Measured properties

Al (moderate temperatures, up to 400 F) was studied experimentally, and its linear thermal expansion coefficient equals 25.2 10⁻⁶/K.

Au (mean from room temperature to an upper limit within 100-390 C) was studied experimentally, and its linear thermal expansion coefficient equals 14 10⁻⁶/K.

As measured, W (commercially pure, 1366 K) is found to have a linear thermal expansion coefficient of 5.04 10⁻⁶/K.

As measured, Ta (298 to 673 K) is found to have a linear thermal expansion coefficient of 6.6 10⁻⁶/K.

As measured, SiO2 (β1 tridymite, mean from 25 C, spans phase transition, 298 to 390 K) is found to have a linear thermal expansion coefficient of 25 10⁻⁶/K.

Al2O3 (reference value, varies with processing and purity, 293 K) was studied experimentally, and its linear thermal expansion coefficient equals 5.4 10⁻⁶/K.

La2O3 (hexagonal A-form, along a, 1173 to 1573 K) was studied experimentally, and its linear thermal expansion coefficient equals 10.64 10⁻⁶/K.

Fe (chemically pure, 273 to 773 K) was studied experimentally, and its linear thermal expansion coefficient equals 14 10⁻⁶/K.